Experiment gives CuHgSBr (orthorhombic, 203 K) a unit cell of a = 10.013 Å, b = 18.27 Å, c = 4.123 Å. Experiments find that CuFe2O4 (cubic, quenched from above 760 C) has a unit cell of a = 8.37 Å. Experiment gives CuAlMg (P63/mmc, MgZn2 type (C14)) a unit cell of a = 5.09 Å, c = 8.4 Å. Experiments find that SrS (Fm-3m, rock-salt) has a unit cell of a = 6 Å. Experiment gives PuO2 (Fm-3m, fluorite, 298 K) a unit cell of a = 5.398 Å. Experiment gives PrCo12B6 (R-3m, SrNi12B6 type, 298 K) a unit cell of c = 7.483 Å. Experiment gives Al2(SeO4)3 (R-3, powder, rhombohedral) a unit cell of a = 8.29 Å. Experiments find that Mn3SbN (tetragonally distorted perovskite) has a unit cell of a = 4.181 Å, c = 4.28 Å. Experiment gives PbBi2S4 (galenobismutite) a unit cell of a = 11.75 Å, b = 14.5 Å, c = 4.084 Å. Experiments find that Li(N2H5)SO4 (orthorhombic) has a unit cell of a = 8.97 Å, b = 9.91 Å, c = 5.18 Å. Experiments find that Nb (Im-3m, bcc, 293 K) has a unit cell of a = 3.303 Å. Experiment gives AgGdS2 (monoclinic AgYbS2 type) a unit cell of a = 7.73 Å, b = 7.73 Å, c = 12.15 Å. Experiments find that LiCl has a unit cell of a = 5.1 Å. Experiment gives Zn0.84Mg0.16SO4(H2O)4 (boyleite) a unit cell of a = 5.95 Å, b = 13.6 Å, c = 7.96 Å. Experiment gives Al12Mo (Im-3, cubic) a unit cell of a = 7.582 Å. Experiments find that Pr1.105Fe4B4 (298 K) has a unit cell of a = 7.13 Å.